Values from experiment

As measured, CaB2O4(H2O)5 (pentahydroborite) is found to have a density of 2 g/cm³.
Sb2O3 was studied experimentally, and its density equals 5.5 g/cm³.
As measured, NaAlSi2O6(H2O) (analcite, natural, near-ideal composition) is found to have a density of 2.252 g/cm³.
As measured, Nb2O5 (H-Nb2O5) is found to have a density of 4.55 g/cm³.
As measured, CuS (P63/mmc, covellite, 298 K) is found to have a density of 4.682 g/cm³.
As measured, Al23O27N5 (ceramic, γ-AlON (spinel), sintered, 99.7% dense, 0.5 wt% Y2O3 additive) is found to have a density of 3.68 g/cm³.
NH4NO3 (cubic, stable above 125 C, 403 K) was studied experimentally, and its density equals 1.594 g/cm³.
Zn(HSeO3)2(H2O)2 (calculated from lattice parameters) was studied experimentally, and its density equals 3.271 g/cm³.
VSi2 (P6222, C40) was studied experimentally, and its density equals 4.628 g/cm³.
CaCO3 (Pnma, aragonite, 298 K) was studied experimentally, and its density equals 2.932 g/cm³.
As measured, LiLuF4 (I41/a) is found to have a density of 6.15 g/cm³.
As measured, Yb2O3 (cubic, 293 K) is found to have a density of 9.175 g/cm³.
NH4H2PO4 was studied experimentally, and its density equals 1.804 g/cm³.
As measured, Ca6Si3O11(OH)2 (dellaite, calculated from X-ray cell, synthetic) is found to have a density of 2.94 g/cm³.
LiF (Fm-3m, NaCl structure, 973 K) was studied experimentally, and its density equals 2.415 g/cm³.
As measured, CrSi2 (bulk sample, 300 K) is found to have a density of 4.95 g/cm³.